Experiments find that CaCl2(H2O)6 (at 589 nm, antarcticite, in the basal plane) has a refractive index of 1.55. Experiments find that CaF2 (polycrystal, at 8250 nm) has a refractive index of 1.3444.